Laboratory data

| compound | diffusion prefactor D0 [cm²/s], measured |
|---|---|
| Fe (polycrystal, α, paramagnetic, for Sn, 1073 to 1183 K) | 2.4 |
| Fe (α, chemical diffusion, about 0 at% Si, for Si, 1073 to 1673 K) | 8 |
| Si (interstitial, for Au, 773 K) | 0.0003 |
| Ge (for Ga) | 34 |
| Y2O3 (doped with 0.3 mol% ZrO2, oxygen pressure 150 Torr, for O, 1488 to 1943 K) | 7.5e-05 |
| CdTe (Cd saturation, for Ga) | 0.0175 |
| Al3Fe (polycrystal, for Al, 823 to 873 K) | 0.00089 |
| Fe (γ, for C) | 0.2 |
| Ag0.9929Pb0.0071 (for Ag, 923 to 1123 K) | 0.89 |
| Pd0.75Ag0.25 (for H) | 0.0104 |
| CsI (Pm-3m, CsCl structure, for I, 683 to 813 K) | 2.1 |
| SiO2 (amorphous, silica glass, for O2, 1223 to 1353 K) | 0.0003 |
| GaAs (low concentration limit, for Cd) | 0.05 |
| V (Im-3m, bcc, for N) | 0.05021 |
| U (Im-3m, γ (bcc), high-temperature linear part of Arrhenius plot, for Cu) | 0.00196 |
| AlSb (F-43m, zincblende, for Al) | 2 |